Laboratory data

## TmTe0.7Se0.3 (film)
Measured results
unit cell: a = 6.15 Å